As measured, Cd3V2(GeO4)3 (at 589 nm) is found to have a refractive index of 2.048. CaBePO4(OH) (at 589 nm, hydroxyl-herderite, brown natural crystal, 0.20% F, greatest principal value) was studied experimentally, and its refractive index equals 1.642. As measured, Na0.408Ca0.592Al1.592Si2.408O8 (at 589 nm, low plagioclase (labradorite), middle principal value) is found to have a refractive index of 1.5615. CaSO4(H2O)2 (at 589 nm, gypsum, single listed value for anisotropic crystal) was studied experimentally, and its refractive index equals 1.52. Al2O3 (R-3c, at 589 nm, corundum, Cr-doped (synthetic ruby), flux-grown, with flux inclusions, greatest principal value) was studied experimentally, and its refractive index equals 1.768. Na4Ca4Si6O18 (at 589 nm, combeite, in the basal plane) was studied experimentally, and its refractive index equals 1.598. As measured, KBH4 (at 589 nm, cubic, 298 K) is found to have a refractive index of 1.494. TiS2 (at 589 nm, middle principal value) was studied experimentally, and its refractive index equals 3.79. As measured, ZrO2 (at 589 nm, greatest principal value) is found to have a refractive index of 2.2. KNbO3 (at 514.5 nm, along a) was studied experimentally, and its refractive index equals 2.3329. As measured, CuBr (F-43m, at 589 nm, sphalerite) is found to have a refractive index of 2.12. KAlSi2O6 (I41/a, at 589 nm, leucite, approximate mean, very small birefringence) was studied experimentally, and its refractive index equals 1.51. LiNbO3 (at 1600 nm, grown from stoichiometric melt, Li/Nb = 1.000, in the basal plane, 293 K) was studied experimentally, and its refractive index equals 2.2113. BaNa2Al4Si4O16 (Ibam, at 589 nm, banalsite, greatest principal value) was studied experimentally, and its refractive index equals 1.5775. As measured, Na0.349K0.012Ca0.639Al1.639Si2.361O8 (at 589 nm, labradorite, natural sample, formula from mol% Ab-An-Or, least principal value) is found to have a refractive index of 1.562. FeSiO3 (at 589 nm, clinoferrosilite, greatest principal value) was studied experimentally, and its refractive index equals 1.794.